Measurements on Nb4AlC3 (polycrystal, highly textured polycrystal, in the basal plane) yield a Young's modulus of 365 GPa.
By experiment, one obtains for W (300 K) a Young's modulus of 409.5 GPa.